{"formula": "Fe0.95O (wüstite, centre shift vs Fe, octahedral Fe2+, 48% component, model-dependent fit, for Fe, 298 K)", "source": "lab-measured", "isomer shift [mm/s]": 0.93}
{"formula": "RbSbCl6 (relative to Ca121mSnO3 at 4.2 K, for Sb, 78 K)", "source": "lab-measured", "isomer shift [mm/s]": -2.81}
{"formula": "Fe0.921C0.079 (martensite, against α-Fe; Fe next-nearest neighbour to octahedral C, for Fe, 77 K)", "source": "lab-measured", "isomer shift [mm/s]": 0.06}
{"formula": "Fe0.757Al0.243 (DO3, mean, relative to alpha-Fe, ordered alloy, for Fe)", "source": "lab-measured", "isomer shift [mm/s]": 0.141}
{"formula": "Sb2O3 (cubic, relative to 121Sb in beta-Sn, for Sb, 80 K)", "source": "lab-measured", "isomer shift [mm/s]": -0.56}
{"formula": "Fe3B (powder, tetragonal, against alpha-Fe; site 1 (28.4 T); component in ball-milled powder mixture, for Fe, 298 K)", "source": "lab-measured", "isomer shift [mm/s]": 0.08}
{"formula": "FeTe0.95 (powder, doublet I, relative to Co57 in Pd source, for Fe, 298 K)", "source": "lab-measured", "isomer shift [mm/s]": 0.29}
{"formula": "EuB6 (relative to EuF3/SmF3, for Eu, 4.2 K)", "source": "lab-measured", "isomer shift [mm/s]": -12.7}
{"formula": "(H3O)2SnF6 (relative to β-Sn, for Sn)", "source": "lab-measured", "isomer shift [mm/s]": -3}
{"formula": "Sn (beta, relative to BaSnO3 source, for Sn)", "source": "lab-measured", "isomer shift [mm/s]": 2.65}
{"formula": "FeOOH (Pnma, goethite, against alpha-Fe; well-crystallized natural goethite in desert soil, for Fe)", "source": "lab-measured", "isomer shift [mm/s]": 0.37}
{"formula": "Eu0.1WO3 (relative to Eu2O3, for Eu, 298 K)", "source": "lab-measured", "isomer shift [mm/s]": -1.3}
{"formula": "Eu(OH)2 (151Eu, Eu2+, against Eu2O3, for Eu, 298 K)", "source": "lab-measured", "isomer shift [mm/s]": -14.9}
{"formula": "Na2IrCl5(H2O) (relative to Ir metal, for Ir, 4.2 K)", "source": "lab-measured", "isomer shift [mm/s]": -1.97}
{"formula": "Be (dilute 197Au impurity in the host lattice, against metallic gold, for Au)", "source": "lab-measured", "isomer shift [mm/s]": 5.6}
{"formula": "FeSiO3 (pyroxene, against Fe metal; octahedral Fe2+, larger-splitting site, for Fe, 298 K)", "source": "lab-measured", "isomer shift [mm/s]": 1.18}
{"formula": "Al (dilute Au impurity in host (197Pt-doped), relative to Au metal, for Au, 4.2 K)", "source": "lab-measured", "isomer shift [mm/s]": 7.6}
{"formula": "InSb (relative to Ba121mSnO3 source at 4 K, for Sb, 4 K)", "source": "lab-measured", "isomer shift [mm/s]": -8.7}
{"formula": "Na1.8Ca0.1Fe4.6Mg0.3Si8O22(OH)2 (amphibole, relative to Fe; octahedral Fe2+, area fraction 0.19, for Fe, 298 K)", "source": "lab-measured", "isomer shift [mm/s]": 1.12}
{"formula": "Fe2.75Cr0.25Al0.5Si0.5 (relative to alpha-Fe; Fe with 4 Fe nearest neighbours (A,C site), for Fe, 298 K)", "source": "lab-measured", "isomer shift [mm/s]": 0.201}
{"formula": "SrFe3Cr9O19 (12k site, relative to Rh, paramagnetic, for Fe, 295 K)", "source": "lab-measured", "isomer shift [mm/s]": 0.23}
{"formula": "Fe2TiO4 (spinel, centre shift vs Fe, Fe2+, sites not distinguished, for Fe, 298 K)", "source": "lab-measured", "isomer shift [mm/s]": 0.83}
{"formula": "TeCl4 (relative to 125I/Cu source, for Te, 80 K)", "source": "lab-measured", "isomer shift [mm/s]": 1.2}
{"formula": "Pb5Sn3Sb2S14 (franckeite, relative to SnO2; major component, for Sn, 80 K)", "source": "lab-measured", "isomer shift [mm/s]": 1.07}
{"formula": "Rb4Sn(HPO3)3 (relative to α-Sn, for Sn)", "source": "lab-measured", "isomer shift [mm/s]": 0.83}
{"formula": "SnOBr2 (relative to SnO2, for Sn)", "source": "lab-measured", "isomer shift [mm/s]": 0.22}
{"formula": "SbI3 (relative to InSb, for Sb)", "source": "lab-measured", "isomer shift [mm/s]": -7.4}
{"formula": "KFeF4 (powder, relative to 57Co in Pd source cooled to liquid nitrogen temperature, for Fe, 300 K)", "source": "lab-measured", "isomer shift [mm/s]": 0.138}
{"formula": "FeS2 (Pa-3, pyrite, relative to metallic iron, for Fe, 77 K)", "source": "lab-measured", "isomer shift [mm/s]": 0.31}
{"formula": "ZnFeF5(H2O)7 (Fe3+ in FeF5(OH2) octahedra, relative to metallic iron at RT, for Fe, 293 K)", "source": "lab-measured", "isomer shift [mm/s]": 0.41}
{"formula": "Sr(SnF3)2 (against alpha-Sn, for Sn, 80 K)", "source": "lab-measured", "isomer shift [mm/s]": 1.19}
{"formula": "Pr0.7Ca0.3Mn0.95Fe0.05O3 (Pnma, polycrystal, orthorhombic perovskite, relative to metallic Fe at room temperature, for Fe, 298 K)", "source": "lab-measured", "isomer shift [mm/s]": 0.34}